Reported measurements

As measured, Al2O3 (ceramic, commercial 99.7% alumina) is found to have a linear thermal expansion coefficient of 7.8 10⁻⁶/K.
As measured, Al2O3 (ceramic, refractory body, 99% Al2O3, 298 to 1073 K) is found to have a linear thermal expansion coefficient of 7.9 10⁻⁶/K.